| compound | unit cell, measured |
|---|---|
| PuH2.40 (cubic, 300 K) | a = 5.35 Å |